{"formula": "NaK3(SO4)2 (at 589 nm, in the basal plane)", "source": "lab-measured", "refractive index": 1.493}
{"formula": "CoSO4(H2O)7 (at 589 nm, bieberite, middle principal value)", "source": "lab-measured", "refractive index": 1.482}
{"formula": "P (at 589 nm, red, triclinic, least principal value)", "source": "lab-measured", "refractive index": 3.11}
{"formula": "Na2Ca2Al6Si9O30(H2O)8 (at 589 nm, mesolite, greatest principal value)", "source": "lab-measured", "refractive index": 1.506}
{"formula": "Be3Al2Si6O18 (at 480 nm, beryl, colourless, in the basal plane, 293 K)", "source": "lab-measured", "refractive index": 1.5804}
{"formula": "AlN (at 413 nm, hexagonal)", "source": "lab-measured", "refractive index": 2.15}
{"formula": "SiO2 (amorphous, at 4300 nm, fused silica)", "source": "lab-measured", "refractive index": 1.37}
{"formula": "TeO2 (at 589 nm, tetragonal, along c)", "source": "lab-measured", "refractive index": 2.4295}
{"formula": "TiTe3O8 (Ia-3, at 589 nm, winstanleyite)", "source": "lab-measured", "refractive index": 2.34}
{"formula": "SiO2 (at 1500 nm, quartz, read from a plotted curve, in the basal plane)", "source": "lab-measured", "refractive index": 1.528}
{"formula": "K2Mg(SO4)2(H2O)6 (at 434 nm, greatest principal value)", "source": "lab-measured", "refractive index": 1.4853}
{"formula": "SrSO4 (at 589 nm)", "source": "lab-measured", "refractive index": 1.62}
{"formula": "C0.795H0.205 (amorphous, film, at 550 nm, a-C:H, ion beam deposited from C6H6 at 3 kV)", "source": "lab-measured", "refractive index": 2.17}
{"formula": "K2CrO4 (red light, greatest principal value)", "source": "lab-measured", "refractive index": 1.7305}
{"formula": "Ni2Si (film, at 344.4 nm, polycrystalline film)", "source": "lab-measured", "refractive index": 1.733}
{"formula": "Pd (at 729 nm)", "source": "lab-measured", "refractive index": 2}